Experimental results

[experimental] Be (P63/mmc, hcp, from specific heat between θ/2 and θ, calorimetric): Debye temperature = 920 K
[experimental] Na (Debye fit to heat capacity where Cv is about half the Dulong-Petit value, calorimetric): Debye temperature = 150 K
[experimental] SnI4 (effective value at Sn site, from 119Sn recoil-free fraction, for Sn): Debye temperature = 166 K
[experimental] Nb (from elastic constants, T to 0 K, elastic): Debye temperature = 277 K